Task: give the experimental result for In0.81Ga0.19As0.45P0.55 (film, p-type, LPE, 300 K).
Answer: band gap 1.0 eV

Q: What band gap has been measured for Ga0.68In0.32As?
A: 1.0 eV.

Task: give the experimental result for Sb2S3.
Answer: band gap 1.72 eV

Q: What band gap has been measured for CsPb0.4Sn0.6I2.4Br0.6 (perovskite)?
A: 1.35 eV.

Task: give the experimental result for K2Au2GeS4.
Answer: band gap 2.9 eV

Q: What band gap has been measured for SiO2 (amorphous, film, thermally grown film, approximate)?
A: 8.9 eV.

Task: give the experimental result for Si (indirect).
Answer: band gap 1.15 eV

Task: give the experimental result for Pb2Pd(SeO3)2Cl2 (monoclinic).
Answer: band gap 1.96 eV

Q: What band gap has been measured for MoO3?
A: 2.9 eV.

Task: give the experimental result for CdTe (F-43m, zinc blende, direct, at liquid nitrogen or helium temperature, reflectivity).
Answer: band gap 1.59 eV

Task: give the experimental result for GaP (sphalerite).
Answer: band gap 2.3 eV

Task: give the experimental result for CuInSe2 (I-42d, chalcopyrite, at Gamma, 298 K).
Answer: band gap 1.0 eV

Task: give the experimental result for GaP (indirect, 77 K).
Answer: band gap 2.36 eV

Task: give the experimental result for GaP (F-43m, sphalerite, 298 K).
Answer: band gap 2.35 eV

Task: give the experimental result for InN (film, approximate value, MBE-grown single-crystalline epitaxial layers, absorption and photoluminescence).
Answer: band gap 0.7 eV

Task: give the experimental result for Bi2MoO6 (photocatalyst sample).
Answer: band gap 2.7 eV

Q: What band gap has been measured for ZnO (direct, at low temperature)?
A: 3.44 eV.

Q: What band gap has been measured for InSb (F-43m, zincblende, direct, 77 K)?
A: 0.23 eV.

Q: What band gap has been measured for CuInSnSe4 (film, spray-pyrolysed)?
A: 0.9 eV.

Task: give the experimental result for GaP (F-43m, zincblende, indirect, 4 K).
Answer: band gap 2.33 eV

Q: What band gap has been measured for MnO?
A: 3.7 eV.

Task: give the experimental result for CuSCN.
Answer: band gap 3.6 eV

Task: give the experimental result for Li2HgSnSe4.
Answer: band gap 1.93 eV

Q: What band gap has been measured for Eu3In2P4 (approximate, from ln rho = Eg/2kT fit over 130-300 K, resistivity vs temperature)?
A: 0.5 eV.